Values from experiment

Mg4Ta2O9 (ceramic, at microwave frequency, sintered at 1200 C) | experimental | static permittivity 14
Ba5SrNb4ZrO18 (ceramic, microwave frequency) | experimental | static permittivity 39.5
KF (Fm-3m, NaCl type) | experimental | static permittivity 5.46
Ca0.65La0.35Ti0.65Ga0.35O3 (ceramic, at microwave frequency) | experimental | static permittivity 47
BaTiO3 (ceramic, poled, K3 along poling axis, along c, 298 K) | experimental | static permittivity 1700
Fe2O3 (hematite) | experimental | static permittivity 25
ZrSiO4 (293 K) | experimental | static permittivity 12
SiC (P63mc, α, hexagonal, polytype uncertain) | experimental | static permittivity 9.8
ZnSe (F-43m, zincblende) | experimental | static permittivity 9.11
Ge (high purity, 298 K) | experimental | static permittivity 16
InP (300 K) | experimental | static permittivity 12.6
Al2O3 (ceramic, 99.9% pure, sintered, at 1 MHz, 298 K) | experimental | static permittivity 9.8
SrTiO3 (cubic, approximate, 298 K) | experimental | static permittivity 250
Ce0.1Hf0.9O2 (film, at 1 MHz, oxygen slightly deficient) | experimental | static permittivity 21
TlI (orthorhombic, at 10 kHz, 293 K) | experimental | static permittivity 21.2
Ga2O3 (C2/m, β, along normal to (100), 298 K) | experimental | static permittivity 10.2
Zr0.91Sn0.09TiO4 (ceramic, alpha-PbO2 type, at 8.7 GHz) | experimental | static permittivity 38.6
Ba5.3Na0.7Nb8.7Ti1.3O30 (along c, 298 K) | experimental | static permittivity 111
Mg1.92Cu0.08SiO4 (Pnma, ceramic, forsterite, at microwave frequency) | experimental | static permittivity 6.35
LiMgPO4 (ceramic, sintered at 950 °C) | experimental | static permittivity 6.4
LiNbO3 (R3c, Z-cut transducer plate, along c) | experimental | static permittivity 29
BaTi0.95Mn0.05O3 (ceramic, microwave frequency, oxygen-deficient (O3-delta)) | experimental | static permittivity 71
BaNi0.5W0.5O3 (ceramic, at 13.3 GHz) | experimental | static permittivity 17.1
(NH4)2BeF4 (along a, 298 K) | experimental | static permittivity 9